CeAl3 is a metal (E_g = 0 eV).

CeFe2Al10 is a narrow-gap material. Its energy gap is 0.06 eV.